Measured properties

[measured] Ag (zero-temperature limit, elastic): Debye temperature = 227.3 K
[measured] Mg2Sn (Fm-3m): Debye temperature = 240 K
[measured] HgTe (F-43m, cubic): Debye temperature = 143 K
[measured] YbB6 (effective value for Yb site, 4.2 K): Debye temperature = 171 K